[experimental] ZnO (P63mc, at 450 nm, wurtzite, along c): refractive index = 2.123
[experimental] NaAuCl4(H2O)2 (at 589 nm, least principal value, 298 K): refractive index = 1.545
[experimental] LiNbO3 (at 515 nm): refractive index = 2.3
[experimental] Na3AlF6 (P21/c, at 589 nm, α, cryolite, greatest principal value): refractive index = 1.3396
[experimental] Pt(NH3)2Cl4 (isomer with NH3 trans to NH3, greatest principal value): refractive index = 2.002
[experimental] Ca3Al2(SiO4)3 (Ia-3d, at 589 nm, garnet, synthetic, anhydrous): refractive index = 1.733
[experimental] Ca4B10O19(H2O)7 (at 589 nm, priceite, natural, Panderma, least principal value): refractive index = 1.573
[experimental] Ca1.99Fe1.075Al1.99Si2.945O12(OH) (at 589 nm, epidote, natural, middle principal value): refractive index = 1.784